Measured properties

| composition | activation energy of diffusion [eV], lab-measured |
|---|---|
| Ge (for Cu, 873 to 1123 K) | 0.18 |
| Ni (fcc, for H) | 0.4 |
| SiO2 (amorphous, for Na) | 1.5 |
| V (α, for H, 173 to 298 K) | 0.039 |
| Si (for Au) | 0.39 |
| MgO (for O) | 2.71 |
| Pb (for Pb, 379 to 574 K) | 1.2142 |
| Si (intrinsic Si, neutral-vacancy component, for Sb) | 3.65 |
| Mg (for Mg, along c) | 1.4 |
| SiC (P63mc, film, 4H, CVD-grown epitaxial layer, joint fit to C and Si data, for Si, 1973 to 2473 K) | 7.6 |
| SiO2 (amorphous, quartz glass, for Fe, 1373 to 1573 K) | 1.81 |
| LiNaSO4 (bcc, for Tl) | 0.68 |
| Si (annealed in N2, for P, 1083 to 1373 K) | 2.74 |
| Fe (α, for C) | 0.86 |
| InP (for In) | 3.82 |
| Si (intrinsic Si, singly negative vacancy component, for As) | 4.05 |
| Ge (interstitial component, for Ag, 973 to 1173 K) | 1 |
| Si (interstitial Cu, intrinsic diffusion without acceptor pairing, for Cu) | 0.1801 |
| SiO2 (amorphous, for P) | 1.75 |
| Ge (interstitial, for Li) | 0.5 |
| Cu0.834Sn0.166 (β, for Cu, 813 to 1008 K) | 0.86 |
| NaCl (saturation value, fully associated complexes, for Pb, 621 to 826 K) | 0.98 |
| InP (self-diffusion, for P) | 5.65 |
| Si (interstitial oxygen, for O) | 2.53 |
| Ti (Im-3m, β, below about 1200 C, for Nb) | 1.5134 |
| Ag2S (polycrystal, α, for Ag, 473 to 673 K) | 0.15 |
| Na (Im-3m, bcc, lattice self-diffusion, for Na) | 0.365 |
| Al0.30Ga0.70As (for Si) | 1.3 |
| Ge (Sb-doped Ge, for Be, 993 to 1193 K) | 2.5 |
| Fe (Fm-3m, γ, fcc, self-diffusion, for Fe) | 2.8 |
| LiNaSO4 (bcc, for Ag) | 0.59 |
| SiO2 (amorphous, silica glass, for H2) | 0.685 |